Reported measurements

composition, source, density [g/cm³]
"BiFeO3 (R3c, powder, rhombohedral R3c, X-ray density)", experimental, 8.3
Cu (coarsely rounded value), experimental, 9
"Zn0.685Mn0.315Se (F-43m, zincblende, X-ray density)", experimental, 5
BiSI, experimental, 6.8
"CuYbPbSe3 (orthorhombic, calculated from X-ray cell)", experimental, 8
"ZnS (Ag-activated, about 0.1 mol%)", experimental, 4.1
"Pb2(UO2)(CO3)3 (widenmannite, calculated from X-ray cell)", experimental, 6.9
La2(SO4)3(H2O)9, experimental, 2.8
"Pa (body-centred tetragonal, 298 K)", experimental, 15
Ca (specific gravity relative to water), experimental, 1.6
"B (fibre, 293 K)", experimental, 2.3
NH4Al(SO4)2 (298 K), experimental, 2.5
PbCl2 (cotunnite), experimental, 5.9
"AsI3 (R-3, D0_5, trigonal)", experimental, 4.7
TiH2 (298 K), experimental, 3.8
"Lu2O3 (cubic, theoretical density)", experimental, 9.4
SiC (true density), experimental, 3.2
Au0.622Ag0.378, experimental, 16
"KHSO4 (rhombic, specific gravity)", experimental, 2.3
LiAlSi2O6(H2O) (bikitaite), experimental, 2.3
P3N3Br6 (293 K), experimental, 3.2
Rb2S (given as specific gravity), experimental, 2.9
CdP2 (tetragonal), experimental, 4.2
"SnS (Pnma, herzenbergite, measured specific gravity)", experimental, 5.2